Reported measurements

## YMoB4 (resistivity vs temperature)
Measured results
band gap: 0.28 eV

## HgTlS2 (thermal gap, conductivity)
Measured results
band gap: 1.28 eV

## CdSe (cubic, 0 K value, 0 K)
Measured results
band gap: 1.77 eV

## GaSe (298 K)
Measured results
band gap: 2.09 eV

## InP (77 K)
Measured results
band gap: 1.41 eV

## CdSe (4.2 K)
Measured results
band gap: 1.83 eV

## ZnTe (F-43m, zincblende, direct, cryogenic temperature)
Measured results
band gap: 2.39 eV

## GaN (P63mc, wurtzite, approximate value)
Measured results
band gap: 3.4 eV

## InAs (direct, 300 K)
Measured results
band gap: 0.4 eV

## CdGaInS4 (indirect, optical absorption edge, 20 K)
Measured results
band gap: 2.58 eV

## K2HgSnSe4 (tetragonal)
Measured results
band gap: 2.01 eV

## SiC (F-43m, 3C, at low temperature)
Measured results
band gap: 2.4 eV

## YVO4 (phosphor host, Eu activated)
Measured results
band gap: 3.7 eV

## CeO2 (Fm-3m, fluorite)
Measured results
band gap: 2.76 eV